Reported measurements

CdS (P63mc, wurtzite, 298 K) | measured | unit cell a = 4.14 Å, c = 6.71 Å
RbBr (Fm-3m, rocksalt) | measured | unit cell a = 6.84 Å
Sn ((Sn) phase in as-cast Ni-P-Sn sample) | measured | unit cell a = 5.83 Å, c = 3.18 Å
Mg2SiO4 (forsterite) | measured | unit cell a = 4.75 Å, b = 10.2 Å, c = 5.98 Å